[measured] CdTe (F-43m, zincblende): hardness = 60 kgf/mm²